formula	bond length (measured) [Å]
Sn (tetrahedral, for Sn-Sn)	2.8
NaBr (Fm-3m, rock-salt, extrapolated to static lattice, for Na-Br)	2.95
Cr3Ir (Pm-3n, A15, for Cr-Cr)	2.35
CsBi4Te6 (C2/m, for Bi-Bi)	3.238
OsP2 (Pnnm, powder, marcasite, anion pair, for P-P)	2.248
NaCa2Al5Si5O20(H2O)6 (thomsonite, mean of four bonds, tetrahedral site Al2, for Al-O)	1.743
PdSb2 (pyrite type, for Sb-Sb, 298 K)	2.89
Mg2SiO4 (Pnma, forsterite, mean over M(2)O6 octahedron, for Mg-O)	2.135
VO2 (P42/mnm, rutile, four equal bonds of MX6 octahedron, for V-O)	1.921
Cs2SeCl6 (cubic, for Se-Cl)	2.41
RbI (Fm-3m, rock salt, for Rb-I, 298 K)	3.662
CaMnSiO4 (olivine, shortest, M(2)-O(3), for Ca-O)	2.303
La (fcc, for La-La)	3.73
Al2Si4O10(OH)2 (P-1, pyrophyllite, one-layer triclinic, mean of octahedral distances, for Al-O)	1.912
K (for K-K)	4.61
SrI2 (SrI2 type, mean over seven neighbours, for Sr-I)	3.35
Ga0.47In0.53As (for In-As)	2.604
K2BaCo(NO2)6 (Fmmm, β, shortest bond of Jahn-Teller elongated octahedron, for Co-N, 140 K)	1.91
Cu(ReO4)2 (C2/m, monoclinic, four equatorial bonds of elongated CuO6 octahedron, for Cu-O)	1.95
LaMgAl11O19 (P63/mmc, magnetoplumbite, mean, distorted octahedral 12k site, for Al-O)	1.9
LaOAgS (P4/nmm, for Ag-S)	2.673
Pd (polycrystal, for Pd-Pd)	2.77
As2S3 (amorphous, first maximum of radial distribution curve, for As-S)	2.28
K2PbNi(NO2)6 (Fm-3, cubic, for Ni-N)	2.08
Ni3V2O8 (Cmce, powder, for V-O)	1.71
B4H10 (P21/c, monoclinic, mean of terminal bonds, not bridging, for B-H, 123 K)	1.11
H2O2 (solid, for O-O)	1.453
Np (P4/nmm, β, for Np-Np, 586 K)	2.752
CsI (8-coordinated, for Cs-I)	3.95
Ni2P2O7 (P21/c, α, to bridging oxygen of diphosphate, for P-O, 298 K)	1.6
Li2Al2Si3O10 (P6222, high-quartz solid solution, mixed Al/Si site, for (Al,Si)-O)	1.649
In2Mo15Se19 (shortest intracluster distance, for Mo-Mo)	2.67